Reported measurements

| composition | heat capacity [cal/(mol K)], experimental |
|---|---|
| AgNO3 (293 K) | 23.8 |
| KMnF3 (cubic, smoothed value, 298.15 K) | 27.5 |
| Al4C3 (298 K) | 27.91 |
| Hg2Br2 (298 K) | 25 |